Values from experiment

- In2S3 (γ, As-doped, 300 K): refractive index (measured) 3.06
- ZrSiO4 (I41/amd, at 589 nm, zircon): refractive index (measured) 1.95
- KH2PO4 (at 546.1 nm, approximate, in the basal plane, 298 K): refractive index (measured) 1.51
- Nb (at 633 nm): refractive index (measured) 2.82
- Ca3Al2(SiO4)3 (at 589 nm, grossular garnet): refractive index (measured) 1.73
- CaMgSi2O6 (C2/c, at 589 nm, diopside, least principal value): refractive index (measured) 1.665
- RbAl(SeO4)2(H2O)12 (at 589 nm, alum): refractive index (measured) 1.481
- Pb4Cu(SO4)(OH)8 (P21/c, at 589 nm, elyite, greatest principal value): refractive index (measured) 1.994